Laboratory data

Task: give the experimental result for V (true diffusion coefficient, free of surface effects, for H, 273 to 573 K).
Answer: activation energy of diffusion 1.15 kcal/mol

Task: give the experimental result for Ag0.9675Sb0.0325 (for Ag).
Answer: activation energy of diffusion 27.8 kcal/mol

Task: give the experimental result for Zr0.95Mo0.05 (polycrystal, for Zr, 1473 to 1773 K).
Answer: activation energy of diffusion 42 kcal/mol

Task: give the experimental result for Sn (β, tetragonal, for Sn, in the basal plane).
Answer: activation energy of diffusion 23.3 kcal/mol

Q: What activation energy of diffusion has been measured for PbSe (doped 0.5 mol% Bi2Se3, for Pb)?
A: 37 kcal/mol.

Q: What activation energy of diffusion has been measured for Ti (polycrystal, β, low-energy term of two-exponential fit, for Cu, 1233 to 1733 K)?
A: 29.2 kcal/mol.

Q: What activation energy of diffusion has been measured for ZrN0.96 (Fm-3m, polycrystal, rock-salt, for N, 2673 to 2873 K)?
A: 97 kcal/mol.

Q: What activation energy of diffusion has been measured for LiNbO3 (for Li, in the basal plane, 1203 to 1398 K)?
A: 68.21 kcal/mol.